compound & method & static permittivity \\
\hline
Pb(Mg0.3333Nb0.6667)0.9Ti0.1O3 (ceramic) & experiment & 24000 \\
C (Fd-3m, diamond) & experiment & 5.8 \\
Al2O3 (film, ALD film grown at 300 C) & experiment & 8.5 \\
BaTi4O9 (ceramic, at 4 GHz) & experiment & 38 \\
SiO2 (amorphous, silica glass, transparent silica glass, at 30 GHz) & experiment & 3.8 \\
Mg4NbTaO9 (ceramic, microwave frequency) & experiment & 12 \\
CaF2 (Fm-3m, fluorite) & experiment & 6.8 \\
NaF (bulk) & experiment & 5 \\
InP (300 K) & experiment & 12 \\
CuBr (298 K) & experiment & 7 \\
In2S3 (β, n-type, 300 K) & experiment & 14 \\
ErFeO3 (real part, at submillimetre wavelengths (100-1000 GHz), near F-mode AFMR, along c, 300 K) & experiment & 26 \\
DyFeO3 (real part, at submillimetre wavelengths (100-1000 GHz), near AF-mode AFMR, along b, 300 K) & experiment & 24 \\
HfO2 (film, grown by MOD, 298 K) & experiment & 21 \\
KH2PO4 (at 25 GHz, approximate, paraelectric phase, along c, 298 K) & experiment & 20 \\
Hf0.866Gd0.134O1.933 (amorphous, film, 10 nm film on Si, annealed at 450 C, Gd/(Gd+Hf) from XPS, 298 K) & experiment & 32 \\